Values from experiment

## CdTe (F-43m, zinc blende, to NaCl structure, increasing pressure)
Measured results
transition pressure: 32 kbar

## CaO (Fm-3m, rock salt, to CsCl structure, 298 K)
Measured results
transition pressure: 650 kbar

## NaNO3 (R-3c, calcite, to ferroelectric phase with rotated NO3 groups, second order, 298 K)
Measured results
transition pressure: 40 kbar

## I (molecular crystal, to monoatomic lattice, approximate)
Measured results
transition pressure: 210 kbar

## Ge (semiconductor to metallic phase)
Measured results
transition pressure: 92 kbar

## Sn (I41/amd, β-Sn, to simple body-centered tetragonal; approximate)
Measured results
transition pressure: 100 kbar

## Ge (amorphous, semiconductor to metal, approximate)
Measured results
transition pressure: 60 kbar

## BaMnO3 (BaMnO3-II, to BaMnO3-III, with heating)
Measured results
transition pressure: 90 kbar

## Ce (isostructural electronic transition with density change)
Measured results
transition pressure: 7 kbar

## Se (α-monoclinic, to metallic high-pressure phase, approximate)
Measured results
transition pressure: 100 kbar

## I (diatomic molecular, to monatomic metal, approximate)
Measured results
transition pressure: 210 kbar

## Al2SiO5 (kyanite, decomposes to corundum + stishovite)
Measured results
transition pressure: 160 kbar

## PbSe (Fm-3m, rock-salt, to orthorhombic)
Measured results
transition pressure: 43 kbar